Reported measurements

formula, source, melting point [°C]
HfSi, lab-measured, 2142
"Gd3Sc2Ga3O12 (Ia-3d, garnet)", lab-measured, 1850
"NbN (Fm-3m, NaCl type)", lab-measured, 2300
FeBi4S7, lab-measured, 713
TaC (fcc), lab-measured, 3780
ClO3F (solid), lab-measured, -147
KMnCl3 (congruent), lab-measured, 495
Pd0.9475Ru0.0525, lab-measured, 1590
ZnO (ZnS type), lab-measured, 1974
"Na2Mn(SO4)2 (heated in air, slow decomposition begins at 419 C)", lab-measured, 649
MgCl2(H2O)6 (C2/m), lab-measured, 117
KTaO3 (cubic), lab-measured, 1370